Experimental results

formula	thermal conductivity (measured) [W/(cm K)]
SiC (P63mc, 6H, N-doped, 5e16 cm-3 nitrogen, in the basal plane, 300 K)	3.6
Li (273.2 K)	0.859
Ga0.675In0.325Sb (polycrystal, 300 K)	0.07
Er (provisional value, in the basal plane, 298.2 K)	0.126
Cd (at least 99.9% pure, 10 K)	8.87
Na (293 K)	1.3
Al (purity at least 99.9%, 5 K)	38.1
Si (amorphous, film)	0.026
Ag (fcc)	4.19
MgSnO3 (bulk density 5.18 g/cm3, water absorption 0.26%, 357.3 K)	0.0761
Ca0.034Ba0.966TiO3 (specimen density 5.8 g/cm3, 333.2 K)	0.037
La (P63/mmc, A3 (hexagonal))	0.138